Reported measurements

composition	magnetic anisotropy constant (experimental) [MJ/m³]
BaFe12O19 (hexagonal M-type, uniaxial, c easy axis, approximate, 298 K)	0.32
NiFe2O4 (cubic, 298 K)	-0.0062
Gd19.5Dy5.5Fe75 (amorphous, film, uniaxial anisotropy Ku of thin film, 298 K)	0.08
Mn1.9Fe1.1O4 (290 K)	-0.001
FePt (P4/mmm, L1_0, uniaxial, L1_0 ordered)	7
Ni0.690Fe0.310 (furnace cooled, more nearly disordered, 298 K)	-0.0001
Mn1.11Al0.89 (τ, tetragonal, metastable phase, 72 wt% Mn, 77 K)	1.5
Ni (298 K)	-0.0048
Fe0.5Co0.1Ni0.4 (K1, 653 K)	0.0007
Fe0.20Co0.15Ni0.65 (Fm-3m, fcc, K1; alloy percentages not stated as at.% or wt.%, 671 K)	-0.00032
Nd2Fe17N2.7 (298 K)	-6.8
Mn0.45Zn0.55Fe2O4 (cubic, K1, 298 K)	-0.00038
BaFe18O27 (uniaxial Ku1, 293 K)	0.3
Ni0.8Fe2.2O4 (cubic ferrite, 77 K)	-0.0074
Fe3O4 (K1, 300 K)	-0.0132
Co0.0755Mg0.75Mn0.53Fe1.71O4.0355 (Fd-3m, spinel, K1, 88 K)	0.094
CoFe2O4 (spinel, K1, 293 K)	0.27
MgFe2O4 (K1, typical value)	-0.004
BaCo0.75Zn0.75Fe16.5O27 (W-type hexaferrite, 300 K)	-0.04
MgFe2O4 (Fd-3m, spinel, K1, 300 K)	-0.00375
MnAl (P4/mmm, film, L1_0, uniaxial Ku, on Cr10Ru90 buffer)	1.3
Lu2Fe14B (effective K1, 298 K)	1.5
Ni (K1, cubic, 298 K)	-0.005
Fe2.69Ti0.31O4 (Fd-3m, spinel, K1, 298 K)	-0.018
Mn0.50Zn0.12Fe2.38O4 (293 K)	-0.0002
Ni0.8025Fe0.1602Mo0.0373 (K1, annealed, 298 K)	0.00077
Fe (Im-3m, bcc, 0 K)	0.052
Fe5Ge3 (hexagonal, K1, 298 K)	-0.5
Ni0.737Mn0.263 (K1, 77 K)	0.005
Ni0.20Fe2.80O4 (298 K)	-0.0067
Fe (bcc, cubic K1, 298 K)	0.048
Co0.7Zn0.3Fe2O4 (Fd-3m, spinel, 223 K)	0.1203